Q: What static permittivity has been measured for BaTi4O9 (ceramic, at 6 GHz, ±5%)?
A: 37.

Q: What static permittivity has been measured for LiGaO2 (constant stress, along a)?
A: 7.18.

Task: give the experimental result for SrTiO3 (ceramic).
Answer: static permittivity 270

Task: give the experimental result for Ba4(Sm0.85Pr0.15)9.333Ti18O54 (ceramic, orthorhombic tungsten bronze, at microwave frequency).
Answer: static permittivity 80.5

Task: give the experimental result for Al2O3 (ceramic, commercial 99% alumina ceramic, at 10 GHz, 298 K).
Answer: static permittivity 9.31

Q: What static permittivity has been measured for LiNbO3 (clamped, along c)?
A: 28.

Task: give the experimental result for CaSO4(H2O)2 (gypsum, smaller in-plane principal value, along principal axis in ac plane, perpendicular to the 102.5 deg axis).
Answer: static permittivity 5.04

Task: give the experimental result for Ba0.9Sr2.1ZnNb2O9 (ceramic, complex perovskite, at microwave frequency).
Answer: static permittivity 40

Task: give the experimental result for CaF2 (Fm-3m, fluorite, slowly varying field).
Answer: static permittivity 6.7

Q: What static permittivity has been measured for BaTiO3 (ceramic, poled, parallel to polarization)?
A: 1200.

Q: What static permittivity has been measured for TiO2 (ceramic, at 1 MHz, 213 K)?
A: 106.2.

Task: give the experimental result for Ba2Ti9O20 (ceramic, microwave, GHz range).
Answer: static permittivity 40